Values from experiment

By experiment, one obtains for LiTaO3 (corundum) a ferroelectric Curie temperature of 665 °C.

Measurements on Sr0.25Ba0.75Nb2O6 yield a ferroelectric Curie temperature of 205 °C.

Measurements on Bi2.1Sr0.85Ta2O9 (Cmc21, powder, Aurivillius n = 2, A2_1am, transition to Amam) yield a ferroelectric Curie temperature of 375 °C.

By experiment, one obtains for KTa0.63Nb0.37O3 (perovskite, approximate value) a ferroelectric Curie temperature of 20 °C.

Measurements on LiTaO3 (congruent composition, Li/(Li+Ta) = 0.485) yield a ferroelectric Curie temperature of 601 °C.

Measurements on LiTaO3 (R3c, approximate) yield a ferroelectric Curie temperature of 610 °C.

By experiment, one obtains for PbZr0.52Ti0.48O3 (ceramic, sintered in oxygen) a ferroelectric Curie temperature of 392 °C.

By experiment, one obtains for Pb(Zr0.53Ti0.47)O3 (ceramic, doped with 0.5 wt% Nb2O5, 6% porosity) a ferroelectric Curie temperature of 371 °C.